In the laboratory, Tl (calorimetric, 11.5 K) shows a Debye temperature of 84 K.

In the laboratory, Cr3Si (film, Bloch-Grüneisen fit with parallel resistor, resistivity) shows a Debye temperature of 439 K.